KCl (at 434 nm, 293 K) | lab-measured | refractive index 1.505
GaAs (at 3000 nm) | lab-measured | refractive index 3.317
AlAsO4(H2O)2 (Pbca, at 589 nm, mansfieldite, second sample, biaxial positive, middle principal value) | lab-measured | refractive index 1.624
Ca5H2(AsO4)4(H2O)5 (P21/c, at 589 nm, vladimirite, greatest principal value) | lab-measured | refractive index 1.661
BaSO4 (at 589 nm, barite, single listed index) | lab-measured | refractive index 1.64
LiAlSiO4 (at 589 nm, α-eucryptite, synthetic, in the basal plane) | lab-measured | refractive index 1.572
GaP (at 826.6 nm) | lab-measured | refractive index 3.178
MgF2 (film, evaporated film, representative value) | lab-measured | refractive index 1.38
Al6Si2O13 (at 589 nm, mullite, single value listed for anisotropic crystal) | lab-measured | refractive index 1.67
AgI (at 589 nm, iodargyrite, hexagonal, anisotropic crystal) | lab-measured | refractive index 2.18
SiO2 (amorphous, at 768.2 nm, fused quartz, 293 K) | lab-measured | refractive index 1.4539
NH4MgPO4(H2O)6 (Pmn21, at 589 nm, struvite, least principal value) | lab-measured | refractive index 1.495